## Bi (α, first high-pressure transformation, volume decrease, 298 K)
Measured results
transition pressure: 2.5 GPa

## CaAl2Si2O8 (P-1, anorthite, P-1, to I-1 structure, first-order)
Measured results
transition pressure: 2.6 GPa

## CsZr2(PO4)3 (R3, R3 high-pressure phase, second transition, 298 K)
Measured results
transition pressure: 8.4 GPa

## K (tI4, Sn type, to oC16, 298 K)
Measured results
transition pressure: 96 GPa